Values from experiment

Mg12Ce (second-phase crystals in Mg alloy, 523 K) was studied experimentally, and its Vickers hardness equals 134 kgf/mm². Mg3Si4O10(OH)2 (talc) was studied experimentally, and its Vickers hardness equals 40 kgf/mm². Ti0.61Nb0.39 (polycrystal, β, annealed 800 C, water quenched) was studied experimentally, and its Vickers hardness equals 150 kgf/mm². As measured, NbTaTiVW (polycrystal, as cast, 298 K) is found to have a Vickers hardness of 438 kgf/mm².